compound & method & elastic constant C11 [GPa] \\
\hline
W (297 K) & experiment & 522.39 \\
SiO2 (quartz, trigonal, 298 K) & experiment & 86.8 \\
CeB6 (200 K) & experiment & 473 \\
MnO (cubic, 298 K) & experiment & 223 \\
KI & experiment & 27.4 \\
CaCO3 (R-3c, calcite, 300 K) & experiment & 148.06 \\
Zn & experiment & 163.5 \\
HgTe (cubic) & experiment & 53.6 \\
ZrSiO4 (I41/amd, zircon, nonmetamict) & experiment & 423.7 \\
TmZn (300 K) & experiment & 103.03 \\
TeO2 (tetragonal, 298 K) & experiment & 53.2 \\
CsBr (adiabatic, 300 K) & experiment & 30.91 \\
Zn (hcp) & experiment & 161 \\
SnTe (cubic, 293 K) & experiment & 109.3 \\
Pb (fcc, 298 K) & experiment & 46.6 \\
Cd & experiment & 114.1 \\
UO2 (Fm-3m, fluorite, 298 K) & experiment & 390 \\
Ag0.9267Mg0.0733 (298 K) & experiment & 115.9 \\
Li (78 K) & experiment & 14.8 \\
Nb (Im-3m, bcc) & experiment & 247.4 \\
CaO (600 K) & experiment & 205.9 \\
FeS2 (pyrite) & experiment & 362 \\
CaCO3 (R-3c, calcite) & experiment & 137.1 \\
Fe3O4 (Fd-3m, spinel, 298 K) & experiment & 273 \\
(ZrO2)0.8792(Y2O3)0.1208 (cubic, 473 K) & experiment & 396.6 \\
ZnO (zincite, constant electric field, 298 K) & experiment & 207 \\
CsCl (cubic, 298 K) & experiment & 36.4 \\
Al (77 K) & experiment & 114.2 \\
RbCl (300 K) & experiment & 36.24 \\
Cu0.9583Si0.0417 & experiment & 167.8 \\
TeO2 (tetragonal, 298 K) & experiment & 56.12 \\
MgO (zero-pressure intercept of linear fit to high-pressure data, 298 K) & experiment & 296.8 \\